Measured properties

As measured, RaBr2 (Pnma) is found to have a density of 5.79 g/cm³.
Mo (99.9% pure) was studied experimentally, and its density equals 10.2 g/cm³.
Pb5Si8O21 (Pna21, X-ray density, composition deduced from cell contents) was studied experimentally, and its density equals 6.05 g/cm³.
As measured, Sb2O3 is found to have a density of 5.82 g/cm³.
As measured, CuCrTiSe4 (Fd-3m, spinel) is found to have a density of 5.575 g/cm³.
As measured, MoCl5 (298 K) is found to have a density of 2.93 g/cm³.
As measured, ZnS (P63mc, wurtzite, specific gravity of mineral, 298 K) is found to have a density of 3.98 g/cm³.
As measured, Bi0.5Na0.5TiO3 is found to have a density of 5.98 g/cm³.
As measured, Na2SO4 (thenardite) is found to have a density of 2.65 g/cm³.
Y2O2S (hexagonal) was studied experimentally, and its density equals 4.86 g/cm³.
As measured, W (293 K) is found to have a density of 19.27 g/cm³.
MgCl2(H2O)6 (bischofite) was studied experimentally, and its density equals 1.6 g/cm³.